- KAlSi3O8 (monoclinic, monoclinic, unique axis along z): elastic constant C13 (experimental) 44 GPa
- ZnO (hexagonal, 298 K): elastic constant C13 (experimental) 104 GPa
- SiO2 (quartz, 293 K): elastic constant C13 (experimental) 11.9 GPa
- Zn (P63/mmc, hcp, 295 K): elastic constant C13 (experimental) 53 GPa